KBF4 (293 K) was studied experimentally, and its density equals 2.559 g/cm³.
NH4NO3 (solid, theoretical (fully dense) density) was studied experimentally, and its density equals 1.725 g/cm³.
Np (Im-3m, γ, bcc, 873 K) was studied experimentally, and its density equals 18.04 g/cm³.
Ca (printed as specific gravity) was studied experimentally, and its density equals 1.55 g/cm³.
As measured, Sn (rounded value, 298 K) is found to have a density of 7.3 g/cm³.
As measured, SrPo (Fm-3m, halite type) is found to have a density of 6.3 g/cm³.
MnCl2 (scacchite) was studied experimentally, and its density equals 2.9 g/cm³.
As measured, Mg3Al2(SiO4)3 (Ia-3d, garnet, approximate, natural mineral) is found to have a density of 3.5 g/cm³.